[measured] Yb (Fm-3m, fcc, 298 K): unit cell = a = 5.479 Å
[measured] Ni3Sn4 (powder, Ni3Sn4 type): unit cell = c = 5.211 Å
[measured] CuSn (NiAs type): unit cell = a = 4.198 Å, c = 5.096 Å
[measured] Fe3W3C (Fd-3m, E9_3): unit cell = a = 11.1 Å
[measured] Fe3O4 (Fd-3m, H1_1 (spinel), crystal II, same locality): unit cell = a = 8.397 Å
[measured] ErK(PO3)4 (type IV): unit cell = a = 10.8 Å, b = 8.859 Å, c = 12.7 Å
[measured] YFe1.2Al0.8 (P63/mmc, MgZn2 type): unit cell = a = 5.36 Å, c = 8.74 Å
[measured] Sr4Sn2Se9 (orthorhombic, 200 K): unit cell = a = 11.973 Å, b = 16.12 Å, c = 8.594 Å